Reported measurements

[experimental] GeSe2 (amorphous): Young's modulus = 28 GPa
[experimental] Ir (fcc, along [111]): Young's modulus = 660 GPa
[experimental] Zr55Al10Ni15Cu20 (amorphous, bulk metallic glass): Young's modulus = 80 GPa
[experimental] Al (polycrystal, commercial purity, 99+% Al, annealed): Young's modulus = 68 GPa
[experimental] Hf (hcp, 294 K): Young's modulus = 138 GPa
[experimental] TiN (298 K): Young's modulus = 430 GPa
[experimental] ZrN (cubic): Young's modulus = 500 GPa
[experimental] SiC (ceramic, pressureless sintered, density 3.09 g/cm3): Young's modulus = 405 GPa
[experimental] W (not alloyed): Young's modulus = 420 GPa
[experimental] BaTiO3 (a domain, in-plane polarization, along a): Young's modulus = 148 GPa
[experimental] Si3N4 (ceramic, hot pressed, density 3.27 g/cm3): Young's modulus = 310 GPa
[experimental] ZnS (Raytheon standard grade): Young's modulus = 75 GPa
[experimental] GaAs: Young's modulus = 117 GPa
[experimental] Ni52Mn16Fe8Ga24 (austenite, compression, zero magnetic field, along [001], 298 K): Young's modulus = 14 GPa
[experimental] Fe (Im-3m, α, along [100]): Young's modulus = 125 GPa
[experimental] Y2O3 (Ia-3, bixbyite): Young's modulus = 175 GPa